{"formula": "Na15.15Ca0.6Al16.33Si31.65O96(H2O)16 (I41/acd, analcime, from X-ray cell)", "source": "experimental", "density [g/cm³]": 2.264}